Values from experiment

[experimental] K2Ca2Mg(SO4)4(H2O)2 (polyhalite, 295 K): thermal conductivity = 1.55 W/(m K)